Values from experiment

- BeO (ceramic, 99% beryllia): static permittivity (experimental) 6.8
- Bi0.34Sc0.34Pb0.66Ti0.66O3 (ceramic, tetragonal perovskite, ε33, constant stress): static permittivity (experimental) 1370
- GaSb (F-43m, zincblende, 4 K): static permittivity (experimental) 15.7
- CaLa3.5Nd0.5Ti4O15 (ceramic, at microwave frequencies): static permittivity (experimental) 43.4
- ZnSe (F-43m, sphalerite, free (constant stress)): static permittivity (experimental) 9.12
- BaTiO3 (film, polycrystalline rf-sputtered film): static permittivity (experimental) 330
- Ba11TiNb8O33 (ceramic, at microwave frequency): static permittivity (experimental) 42.3
- CaCO3 (calcite): static permittivity (experimental) 7.5
- (CaTiO3)0.71(NdAlO3)0.29 (ceramic, perovskite, at microwave frequency): static permittivity (experimental) 45
- TiO2 (film, MOD film on Si annealed at 700 C, maximum value, thin interfacial SiO2 present): static permittivity (experimental) 76
- PbZr0.52Ti0.48O3 (film, polycrystalline sputtered film, nominal target composition, 298 K): static permittivity (experimental) 751
- GaAs (zincblende, clamped): static permittivity (experimental) 12.3
- Ba0.8Sr0.2Ti0.9Zr0.1O3 (ceramic, fine-grained, sintered at 1200 C, approximate, 353 K): static permittivity (experimental) 8000
- Li2Zn3Ti4O12 (ceramic, cubic, microwave frequency): static permittivity (experimental) 20.6
- Ba3Ti5Ta6O28 (ceramic, at 5.3 GHz): static permittivity (experimental) 39
- ZrSiO4 (ceramic, zircon, at 1 MHz): static permittivity (experimental) 8.8